Laboratory data

## Al2SiO5 (Pnnm, andalusite, 298 K)
Experimental results
formation enthalpy: -2591.9 kJ/mol

## WOF4 (C2/m, 298.15 K)
Experimental results
formation enthalpy: -1394.4 kJ/mol

## Ca3N2 (298 K)
Experimental results
formation enthalpy: -436 kJ/mol

## Co (Fm-3m, fcc, 298 K)
Experimental results
formation enthalpy: 0.5 kJ/mol

## Na2SO3 (298 K)
Experimental results
formation enthalpy: -1091 kJ/mol

## HgS (298 K)
Experimental results
formation enthalpy: -53.4 kJ/mol

## Na2Se (powder, 298.15 K)
Experimental results
formation enthalpy: -332.2 kJ/mol

## Ca(NO3)2(H2O)4 (II, 298 K)
Experimental results
formation enthalpy: -2131.2 kJ/mol

## Fe0.95O (wustite, 298 K)
Experimental results
formation enthalpy: -264 kJ/mol

## AuSb2 (298 K)
Experimental results
formation enthalpy: -15 kJ/mol

## LiH (298 K)
Experimental results
formation enthalpy: -91.17 kJ/mol

## Na2MoO4(H2O)2 (298 K)
Experimental results
formation enthalpy: -2130 kJ/mol